Experimental results

KBr (dc, 298 K) by measurement -> static permittivity 4.9
MgF2 (film, evaporated) by measurement -> static permittivity 5